Laboratory data

## MgI2
Experimental results
formation enthalpy: -85 kcal/mol

## YbC2 (298.15 K)
Experimental results
formation enthalpy: -18 kcal/mol

## PbO2 (298 K)
Experimental results
formation enthalpy: -66 kcal/mol

## BaMoO4 (298 K)
Experimental results
formation enthalpy: -370 kcal/mol

## Al2O3(H2O) (α, 298 K)
Experimental results
formation enthalpy: -479 kcal/mol

## CaHPO4 (298 K)
Experimental results
formation enthalpy: -435 kcal/mol

## Al2O3 (R-3c, α, 298 K)
Experimental results
formation enthalpy: -399 kcal/mol

## Ho(BrO3)3(H2O)9 (298 K)
Experimental results
formation enthalpy: -858 kcal/mol

## ThSi2 (298 K)
Experimental results
formation enthalpy: -42 kcal/mol

## CaMgSi2O6 (diopside, 298 K)
Experimental results
formation enthalpy: -765 kcal/mol

## Na2Mn(SO4)2 (298 K)
Experimental results
formation enthalpy: -586 kcal/mol

## Na2Si2O5 (298.15 K)
Experimental results
formation enthalpy: -589 kcal/mol